Laboratory data

compound	unit cell (lab-measured)
LiCoO2 (P63mc, O2)	a = 2.81 Å, c = 9.52 Å